{"formula": "MgNb2O6 (ceramic, at microwave frequencies)", "source": "measured", "static permittivity": 21.4}